{"formula": "SiC (50 gf load)", "source": "measured", "microindentation hardness [kgf/mm²]": 3500}
{"formula": "SiC (ceramic, α, sintered with B and Al additions, about 99% dense)", "source": "measured", "microindentation hardness [kgf/mm²]": 2560}
{"formula": "Pd0.688Ni0.312 (film, electrodeposited from aminochloride bath, 100 g load)", "source": "measured", "microindentation hardness [kgf/mm²]": 290}
{"formula": "TiC (NaCl type, 50-200 g load)", "source": "measured", "microindentation hardness [kgf/mm²]": 3200}
{"formula": "WB (Cmcm, β, orthorhombic Bf CrB-type, 50 g load)", "source": "measured", "microindentation hardness [kgf/mm²]": 2600}
{"formula": "GaP (F-43m, sphalerite)", "source": "measured", "microindentation hardness [kgf/mm²]": 940}
{"formula": "Nb3B2 (50 g load)", "source": "measured", "microindentation hardness [kgf/mm²]": 2290}
{"formula": "WSi2 (tetragonal, 100 g load)", "source": "measured", "microindentation hardness [kgf/mm²]": 1070}
{"formula": "HfC0.62 (load 50 g)", "source": "measured", "microindentation hardness [kgf/mm²]": 1810}
{"formula": "Pd (film, electrodeposited from aminochloride bath, 100 g load)", "source": "measured", "microindentation hardness [kgf/mm²]": 212}
{"formula": "Fe2Al5", "source": "measured", "microindentation hardness [kgf/mm²]": 820}
{"formula": "TaC (face-centred cubic)", "source": "measured", "microindentation hardness [kgf/mm²]": 1790}